Ir₃Th₇ has an energy gap of 0 eV. It is a metal.

Ni₃Th₇ is a metal (E_g = 0 eV).